Reported measurements

As measured, AgNO3 is found to have a transition pressure of 0.93 GPa. As measured, P (violet, to black P, irreversible, 298 K) is found to have a transition pressure of 8.3 GPa. ZrSiO4 (I41/amd, zircon, to reidite, onset on compression, 298 K) was studied experimentally, and its transition pressure equals 20 GPa. KI was studied experimentally, and its transition pressure equals 1.8 GPa. O (solid, to metallic state) was studied experimentally, and its transition pressure equals 95 GPa. As measured, Cs (Fm-3m, Cs II (fcc), to Cs III (fcc)) is found to have a transition pressure of 4.2 GPa. As measured, ZrSiO4 (I41/amd, zircon, to reidite, on compression, impure metamorphic zircon, 298 K) is found to have a transition pressure of 23 GPa. SmTe (Fm-3m, NaCl type, isostructural electronic transition, Sm(II) to Sm(III)) was studied experimentally, and its transition pressure equals 7 GPa.